Q: What formation enthalpy has been measured for PdBr2 (298 K)?
A: -105 kJ/mol.

Q: What formation enthalpy has been measured for UO2Br2 (298.15 K)?
A: -1140 kJ/mol.

Task: give the experimental result for PtO (298 K).
Answer: formation enthalpy -72 kJ/mol

Task: give the experimental result for CsClO3 (298.15 K).
Answer: formation enthalpy -412 kJ/mol

Task: give the experimental result for NiAl (Pm-3m, B2).
Answer: formation enthalpy -120 kJ/mol

Task: give the experimental result for Cs2MoCl6 (298 K).
Answer: formation enthalpy -1510 kJ/mol

Q: What formation enthalpy has been measured for GaAs?
A: -82 kJ/mol.

Q: What formation enthalpy has been measured for NH4ClO4 (Pnma, orthorhombic, H0_2, 298 K)?
A: -296 kJ/mol.